When KI is measured, the zone-centre TO phonon is 98.2 cm⁻¹.

When GaN (film, A1, along c) is measured, the zone-centre TO phonon is 533.1 cm⁻¹.

When MgO (300 K) is measured, the zone-centre TO phonon is 398 cm⁻¹.

When LiF is measured, the zone-centre TO phonon is 303 cm⁻¹.

When InN (P63mc, film, 1.2e+18 carriers per cm³, wurtzite, E1, in the basal plane) is measured, the zone-centre TO phonon is 476.2 cm⁻¹.

When MgO (100 K) is measured, the zone-centre TO phonon is 405 cm⁻¹.

Researchers measured ScN (film) and found that its zone-centre TO phonon is 340 cm⁻¹.

When EuTe (Fm-3m, 2 K) is measured, the zone-centre TO phonon is 111.7 cm⁻¹.

Researchers measured KBr (200 K) and found that its zone-centre TO phonon is 117 cm⁻¹.

When Ga0.47In0.53As (GaAs-like mode, epitaxial layer) is measured, the zone-centre TO phonon is 257.5 cm⁻¹.

Researchers measured Zn0.97Mn0.03S (F-43m, zincblende, 300 K) and found that its zone-centre TO phonon is 271.5 cm⁻¹.

When BeO (P63mc, wurtzite, E1) is measured, the zone-centre TO phonon is 722 cm⁻¹.

When RbBr (Fm-3m, NaCl type) is measured, the zone-centre TO phonon is 90 cm⁻¹.

When Si (zone-centre optical mode) is measured, the zone-centre TO phonon is 524 cm⁻¹.

When GaN (wurtzite, E1) is measured, the zone-centre TO phonon is 558.5 cm⁻¹.

When ZnO (P63mc, wurtzite) is measured, the zone-centre TO phonon is 413 cm⁻¹.

When LiI (300 K) is measured, the zone-centre TO phonon is 141.6 cm⁻¹.

Researchers measured Mg2Sn (Fm-3m, fluorite, infrared-active F1u mode) and found that its zone-centre TO phonon is 187 cm⁻¹.

When BN (F-43m, polycrystal, zincblende, polished compact, damped oscillator fit) is measured, the zone-centre TO phonon is 1065 cm⁻¹.

Researchers measured GaAs and found that its zone-centre TO phonon is 273 cm⁻¹.

Researchers measured Mg2Si (80 K) and found that its zone-centre TO phonon is 278 cm⁻¹.

When Si (Fd-3m, diamond structure, Raman line, low temperature) is measured, the zone-centre TO phonon is 519 cm⁻¹.

When HgTe (F-43m, zincblende, 77 K) is measured, the zone-centre TO phonon is 119 cm⁻¹.

Researchers measured ZnTe (F-43m, zincblende) and found that its zone-centre TO phonon is 180 cm⁻¹.